Ba2ErNbO6 (Fm-3m, cubic double perovskite) was studied experimentally, and its unit cell equals a = 8.419 Å.

As measured, Er4Rh7Ge6 (Im-3m, U4Re7Si6 type) is found to have a unit cell of a = 8.296 Å.

TaFeTe4 (α, 85 K) was studied experimentally, and its unit cell equals a = 12.42 Å, b = 3.635 Å, c = 13.944 Å.

Ba0.99Eu0.01Al3Si4N9 (orthorhombic) was studied experimentally, and its unit cell equals a = 10.028 Å, b = 53.353 Å, c = 5.921 Å.